composition, source, Young's modulus [GPa]
"BN (polycrystal, fibre, along fibre axis, pyrolysed at 1000 C in ammonia)", measured, 110
"SiC (ceramic, alpha, sintered, >98 wt% SiC, bulk density 3.14-3.18 g/cm3, 1273 K)", measured, 378
Er, measured, 73.29
"Al2O3 (ceramic, 99.9% purity)", measured, 366
"Mo (Im-3m, bcc)", measured, 320
"SiO2 (amorphous, fused silica)", measured, 73.7
"Ge (Fd-3m, diamond, along [110], 298 K)", measured, 138
Au5Sn, measured, 76
"Al2O3 (sapphire, average over many directions)", measured, 370
Pd (fcc), measured, 119
"Bi2O3 (P-421c, film, β (tetragonal), 490 nm film on fused quartz, (021) oriented)", measured, 90
"W (isotropic aggregate, 293 K)", measured, 411
"Si3N4 (ceramic, sintered, typical value, 293 K)", measured, 248
"MoSi2 (ceramic, sintered, about 5% porosity)", measured, 406.9
"W (monofilament, along fibre)", measured, 390
"B4C (ceramic, hot pressed, 97% purity, 99% dense, average of seven samples)", measured, 447